Experiment gives CuN3 (tetragonal, for Cu-N) a bond length of 2.23 Å.
Experiments find that MnF2 (average of 2.10-2.13 A, for Mn-F) has a bond length of 2.12 Å.
Experiment gives CuSO4(H2O)5 (water H2O(8), second H, for O-H) a bond length of 0.94 Å.
Experiments find that GdN (Fm-3m, NaCl type, for Gd-N) has a bond length of 2.5 Å.
Experiment gives RuP2 (Pnnm, powder, marcasite, four of the six bonds, for Ru-P) a bond length of 2.371 Å.
Experiments find that Mg3Cr2Al18 (Fd-3m, for Mg-Mg) has a bond length of 3.15 Å.
Experiment gives Ni2P4O12 (C2/c, powder, mean M-O distance, first of two six-coordinated cation sites, for Ni-O) a bond length of 2.06 Å.
Experiments find that Ce(CrO4)2(H2O)2 (O not bound to Ce, for Cr-O) has a bond length of 1.583 Å.
Experiment gives TiO2 (Pbca, brookite, Ti-O(IIb) bond, for Ti-O, 898 K) a bond length of 1.945 Å.
Experiment gives SbI3 (for Sb-I) a bond length of 2.87 Å.
Experiment gives GeNiPd (PbFCl type, for Ni-Ge) a bond length of 2.38 Å.
Experiment gives Er2ZrS5 (average, coordination number 7, for Zr-S) a bond length of 2.59 Å.
Experiments find that YBa2Cu3O6 (P4/mmm, powder, tetragonal, Y-O2 bond, for Y-O, 296 K) has a bond length of 2.398 Å.
Experiment gives Tl2(Ba0.75Sr0.25)2Ca2Cu3O9.78 (I4/mmm, powder, Cu2-O2 in-plane, Tl site about 10% deficient, for Cu-O) a bond length of 1.924 Å.
Experiment gives Mg2SiO4 (Pnma, forsterite, Mg(2)-O(2) bond, for Mg-O, 1873 K) a bond length of 2.09 Å.
Experiment gives Ca3(VO4)2 (average over E1 tetrahedron, for V-O) a bond length of 1.691 Å.
Experiments find that Ca (P63/mmc, hcp, for Ca-Ca) has a bond length of 3.94 Å.
Experiment gives NaSn2F5 (bridging Sn-F, for Sn-F) a bond length of 2.22 Å.
Experiments find that La0.94Ce0.06FeO3 (orthorhombic perovskite, Fe-O1 bond, for Fe-O) has a bond length of 2.0073 Å.
Experiment gives Al2SiO4F1.8(OH)0.2 (triclinic topaz, hydroxyl bond at the O/F(8) site, for O-H) a bond length of 0.97 Å.
Experiment gives KF (for K-F, 298 K) a bond length of 2.674 Å.
Experiments find that AlAs (for Al-As) has a bond length of 2.45 Å.
Experiments find that CaSiO3 (wollastonite, tetrahedron mean, site Si3, for Si-O) has a bond length of 1.634 Å.
Experiment gives C (graphite, crystalline, for C-C) a bond length of 1.41 Å.